formula, source, electron mobility [cm²/(V s)]
"GaN (film, MOCVD on low-temperature GaN buffer, Hall, 298 K)", lab-measured, 900
"ZnSe (n-type, annealed in molten Zn or Cd, Hall, 303 K)", lab-measured, 300
"MnO2 (P42/mnm, 4.8e+19 carriers per cm³, β, rutile type, n-type from slight oxygen deficiency, Hall, 298 K)", lab-measured, 0.48
"SnO2 (film, 5.8e+20 carriers per cm³, Sb-doped, ALD film)", lab-measured, 12
"ZnO (film, 6.4e+20 carriers per cm³, heavily Ga-doped, on glass substrate)", lab-measured, 21.69
"HoB4 (ceramic, 1.2e+22 carriers per cm³, metallic, single-band analysis, corrected for porosity, Hall, 293 K)", lab-measured, 17.3
"GaN (peak value over temperature, well below room temperature, n-type bulk, low compensation, Hall)", lab-measured, 7386
"Ge (n-type, Sb-doped, 297 K Hall coefficient -624 cm3/C, Hall, 77 K)", lab-measured, 11500